Experimental results

- Ru: heat capacity (measured) 23.4 J/(mol K)
- NbO2 (298 K): heat capacity (measured) 57.5 J/(mol K)
- Ta (291 K): heat capacity (measured) 25.9 J/(mol K)
- CdSe (P63mc): heat capacity (measured) 48.2 J/(mol K)
- Pb (at about 50 C, 323 K): heat capacity (measured) 26.9 J/(mol K)
- ZnSe (F-43m, sphalerite): heat capacity (measured) 49 J/(mol K)
- Ca5Si6O17(H2O)5.5 (1.1 nm tobermorite, 298 K): heat capacity (measured) 764.9 J/(mol K)
- CuI: heat capacity (measured) 54.8 J/(mol K)
- BP (F-43m): heat capacity (measured) 29.6 J/(mol K)
- SiC (ceramic, α, sintered, 3.10 g/cm3): heat capacity (measured) 26.8 J/(mol K)
- K2ReCl6 (298 K): heat capacity (measured) 214.68 J/(mol K)
- PbO2 (298 K): heat capacity (measured) 64.64 J/(mol K)
- BeO (300 K): heat capacity (measured) 25.8 J/(mol K)
- Si (293 K): heat capacity (measured) 19.76 J/(mol K)
- Y3Al5O12 (Ia-3d, garnet, 296 K): heat capacity (measured) 350 J/(mol K)
- Th (fcc, 298 K): heat capacity (measured) 27.8 J/(mol K)
- Yb (mean over 0-100 C, 273 to 373 K): heat capacity (measured) 25.1 J/(mol K)
- Sm (α-Sm, 300 K): heat capacity (measured) 27.2 J/(mol K)
- GdF3 (298.15 K): heat capacity (measured) 88.4 J/(mol K)
- SiI4 (298.15 K): heat capacity (measured) 108.03 J/(mol K)
- ZnS (wurtzite, 298 K): heat capacity (measured) 46 J/(mol K)
- Ni (α, 298.15 K): heat capacity (measured) 26.1 J/(mol K)
- Cd(NO3)2(H2O)4 (313 K): heat capacity (measured) 340 J/(mol K)
- P (white, 298.16 K): heat capacity (measured) 23.54 J/(mol K)